When SrFe12O19 (P63/mmc, magnetoplumbite) is measured, the saturation magnetisation is 0.467 T. When EuO (low temperature, T to 0 K) is measured, the saturation magnetisation is 2.4 T. When Y1.0Gd1.0Er1.0Fe4.5Al0.1Ga0.4O12 (film, garnet, LPE film on {111} garnet substrate, 298 K) is measured, the saturation magnetisation is 0.0194 T. When Y1.92Sm0.1Ca0.98Ge0.98Fe4.02O12 (film, nominal composition, epitaxial garnet film) is measured, the saturation magnetisation is 0.0139 T. Researchers measured Mn28Zn19Fe106O206 (ceramic, hot-pressed) and found that its saturation magnetisation is 0.503 T. When MgCr0.64Fe1.36O4 (Fd-3m, ceramic, spinel) is measured, the saturation magnetisation is 0.0599 T. Researchers measured Sm0.55Tb0.45FeO3 (orthoferrite, weak net moment of canted antiferromagnet) and found that its saturation magnetisation is 0.0108 T. When MnBi (P63/mmc, NiAs type, 298 K) is measured, the saturation magnetisation is 0.78 T. When Ba3Co1.92Fe24.08O41 (Z-type hexagonal ferrite, 293 K) is measured, the saturation magnetisation is 0.352 T. Researchers measured Co3Pt (hexagonal) and found that its saturation magnetisation is 1.382 T. Researchers measured Ni0.5Fe0.5 (film, ultrathin films on Si(100), from thickness dependence of resonance field) and found that its saturation magnetisation is 1.32 T. Researchers measured Fe (4.2 K) and found that its saturation magnetisation is 2.219 T.